Reported measurements

- Pr (polycrystal, double hexagonal close packed, polycrystalline samples only; no ordering in single crystals above 1.5 K): Néel temperature (measured) 25 K
- LuFeO3 (orthoferrite): Néel temperature (measured) 623 K